Laboratory data

[measured] AlPO4 (berlinite): piezoelectric coefficient d11 = 3.33 pC/N
[measured] Sr3NbGa3Si2O14 (Ca3Ga2Ge4O14 type): piezoelectric coefficient d11 = 6.7 pC/N
[measured] SiO2 (quartz, x-cut): piezoelectric coefficient d11 = 2.3 pC/N
[measured] SiO2 (quartz): piezoelectric coefficient d11 = -2.31 pC/N
[measured] Ca3NbGa3Si2O14 (P321, langasite type, 298 K): piezoelectric coefficient d11 = 4 pC/N